Measured properties

[measured] U (α, adiabatic, 298 K): elastic constant C13 = 21.8 GPa
[measured] LiNbO3 (R3c): elastic constant C13 = 75.2 GPa
[measured] Sn (tetragonal, 298 K): elastic constant C13 = 39.1 GPa
[measured] Si3N4 (ceramic, β, single-crystal constants from X-ray elastic constants via Kröner model, gas-pressure sintered): elastic constant C13 = 138 GPa
[measured] TiO2 (rutile): elastic constant C13 = 146.6 GPa
[measured] Sb (trigonal, 298 K): elastic constant C13 = 27 GPa
[measured] Al2SiO5 (andalusite): elastic constant C13 = 116.2 GPa
[measured] BeO (P63mc, wurtzite, 298 K): elastic constant C13 = 88.5 GPa
[measured] MgF2: elastic constant C13 = 62 GPa
[measured] H2O (hexagonal ice, 257 K): elastic constant C13 = 5.8 GPa
[measured] Ca6Al2(SO4)3(OH)12(H2O)26 (ettringite): elastic constant C13 = 20 GPa
[measured] MgF2 (P42/mnm, sellaite): elastic constant C13 = 62.9 GPa
[measured] ZnO (P63mc, wurtzite): elastic constant C13 = 104.2 GPa
[measured] Te (295 K): elastic constant C13 = 25 GPa
[measured] Tl (P63/mmc, alpha, hcp, adiabatic, 295 K): elastic constant C13 = 28.96 GPa
[measured] Tl (hexagonal, 298 K): elastic constant C13 = 29.9 GPa
[measured] SiO2 (α-quartz, adiabatic, constant field, 298 K): elastic constant C13 = 11.91 GPa